The bandgap is 3.57 eV for KTaO3 (perovskite) and 3.57 eV for Na6Si3S8O.